SbTaO4 (at 589 nm, stibiotantalite, greatest principal value) by measurement -> refractive index 2.45
Tl2SeO4 (at 589 nm, orthorhombic, middle principal value) by measurement -> refractive index 1.959
U4Mo7O32(H2O)20 (amorphous, at 589 nm, moluranite) by measurement -> refractive index 1.975
Si3N4 (amorphous, film, at 193 nm) by measurement -> refractive index 2.65
Zn2SiO4 (at 589 nm, willemite, in the basal plane) by measurement -> refractive index 1.69
Ca(OH)2 (at 589 nm, trigonal, in the basal plane) by measurement -> refractive index 1.574
Na2Mg3Si6O16(H2O)8 (at 589 nm, loughlinite, least principal value) by measurement -> refractive index 1.5
Zn (at 668 nm, bulk metal) by measurement -> refractive index 2.62